Reported measurements

## GeO2 (P42/mnm, argutite (rutile structure), isothermal, pressure derivative assumed 7)
Experimental results
bulk modulus: 258 GPa

## Ni2SiO4 (Fd-3m, spinel (ringwoodite), anhydrous, K' fixed at 4.8)
Experimental results
bulk modulus: 233 GPa

## KCl (0 K)
Experimental results
bulk modulus: 21 GPa

## Gd2O3 (Ia-3, cubic C-type, Birch-Murnaghan fit with free pressure derivative 13.9, uncertainty 21 GPa)
Experimental results
bulk modulus: 118 GPa

## KCl (298 K)
Experimental results
bulk modulus: 18 GPa

## Kr (solid, 0 K)
Experimental results
bulk modulus: 3.45 GPa

## Cs (isothermal)
Experimental results
bulk modulus: 1.698 GPa

## Ca3Fe2Si3O12 (Ia-3d, andradite, isothermal)
Experimental results
bulk modulus: 159 GPa

## MgSiO3 (majorite, isothermal, 300 K)
Experimental results
bulk modulus: 159.8 GPa

## Si
Experimental results
bulk modulus: 97.8 GPa

## NaBr (Fm-3m, rock salt, adiabatic, from single-crystal constants, 300 K)
Experimental results
bulk modulus: 20.7 GPa

## MgF2 (α-PbO2 type)
Experimental results
bulk modulus: 69 GPa